Values from experiment

Li (bcc, 300 K) | experimental | thermal conductivity 84.7 W/(m K)
Ti (from heat flux at 100 K/cm gradient) | experimental | thermal conductivity 22 W/(m K)
CaF2 (Fm-3m, fluorite, 273 K) | experimental | thermal conductivity 10.33 W/(m K)
La3S4 (approximate, 1273 K) | experimental | thermal conductivity 2.1 W/(m K)